Laboratory data

SiO2 (at 400 nm, quartz) by measurement -> refractive index 1.6
BaZnF4 (at 589 nm, least principal value) by measurement -> refractive index 1.5
MgSO4(H2O) (at 589 nm, kieserite, single value) by measurement -> refractive index 1.5
GeTe (amorphous, electronic part, low-frequency (long-wavelength) limit) by measurement -> refractive index 3.3